compound	refractive index (lab-measured)
Li2SO4(H2O) (least principal value)	1.465
Zn(OH)2 (at 589 nm, ashoverite, in the basal plane)	1.629